| formula | hole mobility [cm²/(V s)], lab-measured |
|---|---|
| B (very pure, lightly doped, 298 K) | 0.03 |
| InP (undoped, 300 K) | 150 |
| SiC (F-43m, 3C, low doping, 298 K) | 100 |
| SiC (P63mc, 4H, p-type layer, implanted with 1e20 cm-3 Al, microwave annealed 1900 °C/30 s, 298 K) | 9 |
| Si (weak doping limit, 300 K) | 450 |
| PbS (300 K) | 600 |
| Sb2Se3 (Pnma, orthorhombic) | 42 |
| C (Fd-3m, diamond, type II diamond, drift, 300 K) | 1600 |
| ZnO (film, 4.5e+17 carriers per cm³, N-doped p-type, MBE-grown, approximate value, Hall) | 1 |
| C (Fd-3m, diamond, boron-doped, HPHT-grown, Hall, 300 K) | 2200 |
| Si (Fd-3m, diamond cubic, typical maximum observed value, 300 K) | 495 |
| Si (intrinsic, lattice-limited, 300 K) | 450 |
| LaCuOS (P4/nmm, film, 1e+19 carriers per cm³, epitaxial film, undoped, 298 K) | 0.5 |
| GaAs (p-type layer, Be-implanted 1e13 ions/cm2 at 200 keV, annealed 550 C, about 60% activated) | 280 |
| Ge (Fd-3m, diamond, heavy holes, 300 K) | 1800 |
| Si (film, 1e+16 carriers per cm³, p-type, 1.0 um (100) film on (100) spinel, Hall) | 80 |
| Si (Fd-3m, diamond, second laboratory, drift, 300 K) | 480 |
| Si (Fd-3m, diamond, undoped, 300 K) | 450 |
| ZnSb | 400 |
| PbTe (2.1e+19 carriers per cm³, p-type, Au-doped 1.9e-2 at.%, Hall, 77 K) | 1600 |
| C (film, 9e+13 carriers per cm³, diamond, B-doped homoepitaxial film on (100), maximum mobility, 300 K) | 450 |
| CdTe (film, p-type, heavily As-doped epitaxial layer, Hall, 230 K) | 157 |
| Cu29.66Zn9.88Sn11.60Mg2.39S10.23Se36.24 (I-4, film, 9.2e+17 carriers per cm³, kesterite, p-type polycrystalline film, composition from EDS, Hall, 298 K) | 1.09 |
| Cu2O (film, 1e+16 carriers per cm³, p-type, magnetron sputtered on PET at room temperature, 298 K) | 20 |
| Cd (from Hall constant and resistivity, Hall) | 8 |
| Pb0.98Na0.02Te(MgTe)0.01 (1.1e+20 carriers per cm³, p-type, Hall, 298 K) | 93 |
| ZnSiAs2 (I-42d, chalcopyrite, 298 K) | 50 |
| Al0.85Ga0.15As (film, 8.7e+17 carriers per cm³, p-type, Mg-doped, LPE, Hall) | 31 |
| SiO2 (amorphous, film, approximate) | 2e-05 |
| Si (near-intrinsic impurity level, 400 K) | 300 |
| AlN (P63mc, wurtzite, low doping, about 1e15 cm-3, 298 K) | 14 |
| GaP (F-43m, 1e+18 carriers per cm³, zincblende) | 50 |